Measured properties

Experiments find that BaF2 (film, at 500 nm) has a refractive index of 1.48.
Experiment gives As2S3 (at 589 nm, orpiment, least principal value) a refractive index of 2.4.
Experiments find that ZnS (F-43m, at 589 nm, sphalerite) has a refractive index of 2.42.
Experiment gives CdS (P63mc, at 10600 nm, greenockite, along c) a refractive index of 2.225.